composition, source, thermal conductivity [W/(m K)]
Mo (1400 K), experimental, 100
Ti (600 K), experimental, 19.4
"LiH (in inert gas, 523 K)", experimental, 5.23
"Al2SiO4F2 (topaz, along a, 366 K)", experimental, 16.3